Values from experiment

When Au (ball formed from bonding wire) is measured, the Knoop hardness is 35 kgf/mm².

When Th0.977Ca0.023O1.977 (ceramic, ThO2 + 0.5 wt% CaO, sintered; 500 g load, 298 K) is measured, the Knoop hardness is 640 kgf/mm².

Researchers measured SiB4 (hexagonal) and found that its Knoop hardness is 2400 kgf/mm².

Researchers measured SiC (F-43m, (111) face, cubic (β), 100 g load, indenter perpendicular to edge, polished face, frequent cracking) and found that its Knoop hardness is 2828 kgf/mm².

Researchers measured CaCO3 (calcite) and found that its Knoop hardness is 135 kgf/mm².

When Ni (polycrystal, 100 g load, as-received rod) is measured, the Knoop hardness is 116 kgf/mm².

When B4C (rhombohedral) is measured, the Knoop hardness is 4500 kgf/mm².

When InAs (F-43m, zincblende, 300 K) is measured, the Knoop hardness is 374 kgf/mm².

Researchers measured BeF2 (amorphous, vitreous) and found that its Knoop hardness is 180 kgf/mm².

When NiAl ((001) face, load-independent value extrapolated from load dependence, along [120]) is measured, the Knoop hardness is 218.6 kgf/mm².

Researchers measured MgO (polycrystal, hot-pressed Irtran) and found that its Knoop hardness is 640 kgf/mm².

When SiO2 (film) is measured, the Knoop hardness is 780 kgf/mm².